BeCl2 (alpha) by measurement -> melting point 415 °C
LiBO2(H2O)8 by measurement -> melting point 47 °C
HfB2 (melting or dissociation, not distinguished) by measurement -> melting point 3250 °C
LaCrO3 (perovskite) by measurement -> melting point 2500 °C
SeF4 by measurement -> melting point -13 °C
Hf (approximate) by measurement -> melting point 2220 °C
Gd3Ga5O12 (garnet) by measurement -> melting point 1750 °C
S7NH (Pnma) by measurement -> melting point 114 °C